| composition | Curie-Weiss temperature [K], experimental |
|---|---|
| ErP (fit above 4 K) | 0 |
| Co2FeSi (Heusler) | 1150 |
| Gd5Si4 (orthorhombic) | 349 |
| Tb2Sn2O7 (Fd-3m, pyrochlore) | -11 |
| GdPdSn (Pnma, TiNiSi type) | -27 |
| GdCo2B2 | 33 |
| Ge0.983Mn0.017Te (polycrystal, 1.3e+21 carriers per cm³, rhombohedrally distorted NaCl) | 7 |
| USb2 (P4/nmm, Cu2Sb type) | 18 |